{"formula": "Li2BeF4 (hexagonal, 298 K)", "source": "experimental", "standard entropy [J/(mol K)]": 130}
{"formula": "HgCl2 (298.15 K)", "source": "experimental", "standard entropy [J/(mol K)]": 146}
{"formula": "V2N (298 K)", "source": "experimental", "standard entropy [J/(mol K)]": 53}
{"formula": "Lu (hexagonal, 298 K)", "source": "experimental", "standard entropy [J/(mol K)]": 51}